Q: What unit cell has been measured for CaBi4Ti4O15 (Aurivillius, m = 4)?
A: a = 5.42 Å, b = 5.4 Å, c = 40.59 Å.

Task: give the experimental result for K2SnCl6 (cubic).
Answer: unit cell a = 10 Å

Task: give the experimental result for KSnOPO4.
Answer: unit cell a = 13.17 Å

Q: What unit cell has been measured for La0.7Sr0.3MnO3 (film, pseudocubic perovskite, pseudocubic cell, PLD film on Si(100))?
A: a = 3.86 Å.

Q: What unit cell has been measured for Cs2RbSiF7 (P4/mbm, K3SiF7 type)?
A: a = 8.2 Å, c = 6.02 Å.

Q: What unit cell has been measured for FeO (Fm-3m, NaCl type, 298 K)?
A: a = 4.33 Å.

Q: What unit cell has been measured for K2SrNi(NO2)6?
A: a = 10.51 Å.

Task: give the experimental result for Cu2.93Ba6Sn4.4S16 (cubic).
Answer: unit cell a = 14.53 Å

Q: What unit cell has been measured for XeF3BiF6 (triclinic cell)?
A: a = 5.7 Å, b = 7.81 Å, c = 8.85 Å.

Task: give the experimental result for Au5Cd8 (I-43m, gamma-brass type (D8_2)).
Answer: unit cell a = 10 Å

Q: What unit cell has been measured for InN (P63mc, wurtzite)?
A: a = 3.54 Å, c = 5.72 Å.

Q: What unit cell has been measured for CrPO4 (α)?
A: a = 10.4 Å, b = 12.9 Å, c = 6.3 Å.

Q: What unit cell has been measured for Na3B5O9(H2O) (291 K)?
A: a = 11.24 Å, b = 6.04 Å, c = 11.13 Å.

Q: What unit cell has been measured for (Cr0.52Fe0.48)1.23Sb (P63/mmc, partially filled Ni2In type)?
A: a = 4.16 Å, c = 5.37 Å.

Task: give the experimental result for SiO2 (coesite (monoclinic), 298 K).
Answer: unit cell a = 7.17 Å

Task: give the experimental result for HfSiO4 (I41/amd, zircon type (hafnon), synthetic).
Answer: unit cell a = 6.58 Å

Q: What unit cell has been measured for PbCrO4 (crocoite)?
A: a = 7.12 Å, b = 7.43 Å, c = 6.79 Å.

Q: What unit cell has been measured for Ga3Tb5 (I4/mcm, Cr5B3 type)?
A: a = 7.68 Å, c = 14.11 Å.

Q: What unit cell has been measured for YbFeMnO4 (R-3m, (1,1)-type)?
A: c = 25.62 Å.

Task: give the experimental result for Ni54.4Mn20.5Ga25.1 (polycrystal, tetragonal non-modulated martensite, cubic-derived axes, c/a above 1, 298 K).
Answer: unit cell a = 5.47 Å, c = 6.51 Å

Q: What unit cell has been measured for ScNi3B (Pm-3m, antiperovskite)?
A: a = 3.78 Å.

Q: What unit cell has been measured for Ni2O3 (film, hexagonal, Co2O3-like, phase identified from extra diffraction lines of oxidised Ni film)?
A: a = 4.61 Å, c = 5.61 Å.

Task: give the experimental result for Pr2Pb(SiS4)2.
Answer: unit cell a = 8.97 Å, c = 26.64 Å

Task: give the experimental result for VO2 (monoclinic, 298 K).
Answer: unit cell a = 5.75 Å, c = 5.38 Å

Task: give the experimental result for Ba2Ge2Se5 (orthorhombic).
Answer: unit cell a = 12.59 Å, b = 9.17 Å, c = 9.16 Å

Task: give the experimental result for BaMg2Ge2 (I4/mmm, ThCr2Si2 type).
Answer: unit cell a = 4.67 Å, c = 11.33 Å

Q: What unit cell has been measured for CaC2 (cubic, high-temperature phase above 447 C)?
A: a = 5.92 Å.

Q: What unit cell has been measured for CuPt?
A: a = 10.8 Å, c = 12.91 Å.

Q: What unit cell has been measured for Np (Im-3m, γ, 873 K)?
A: a = 3.52 Å.

Task: give the experimental result for Ba(OH)I (PbCl2 type (C23)).
Answer: unit cell a = 8.03 Å, b = 4.5 Å, c = 11.02 Å

Task: give the experimental result for Co(NH3)6I3 (Fm-3m).
Answer: unit cell a = 10.82 Å

Task: give the experimental result for Li5AuO4 (powder, Li2PdO2 type).
Answer: unit cell a = 3.67 Å, b = 9.51 Å, c = 2.94 Å